Measured properties

Researchers measured Pr2AgIn3 (P63/mmc, polycrystal, CaIn2 type, modified Curie-Weiss fit above 20 K) and found that its Curie-Weiss temperature is -4.9 K.

When Nd (α, fit over 290-500 K) is measured, the Curie-Weiss temperature is -15 K.

Researchers measured MnCO3 and found that its Curie-Weiss temperature is -64.5 K.

Researchers measured UPd2(Al0.8Ga0.2)3 (high-temperature Curie-Weiss fit, in the basal plane) and found that its Curie-Weiss temperature is 0 K.

Researchers measured GdCo3B2 and found that its Curie-Weiss temperature is 75 K.

When Fe2F5(H2O)2 (powder, Curie-Weiss fit 94-300 K) is measured, the Curie-Weiss temperature is -138 K.

When USnNi (F-43m, MgAgAs type) is measured, the Curie-Weiss temperature is -75 K.

When FeF3 (amorphous, vapour-deposited) is measured, the Curie-Weiss temperature is -486 K.

When Ce2RhSi3 (AlB2-derived hexagonal) is measured, the Curie-Weiss temperature is -83 K.

Researchers measured ErAl1.84Ni0.16 and found that its Curie-Weiss temperature is 15 K.

Researchers measured CdCr2O4 (spinel) and found that its Curie-Weiss temperature is -88 K.

When CeIn3 (bulk, Curie-Weiss fit with temperature-independent term) is measured, the Curie-Weiss temperature is -55 K.

Researchers measured TbMn1.6Fe0.4 (Fd-3m, polycrystal, C15 Laves, MgCu2 type, Curie-Weiss fit above about 230 K) and found that its Curie-Weiss temperature is 156 K.

Researchers measured UGaNi (polycrystal, modified Curie-Weiss fit) and found that its Curie-Weiss temperature is 28 K.

When Er4Au (amorphous, splat-cooled foil, high-temperature Curie-Weiss fit) is measured, the Curie-Weiss temperature is 31 K.

Researchers measured HoRhSn (Fe2P type) and found that its Curie-Weiss temperature is 6 K.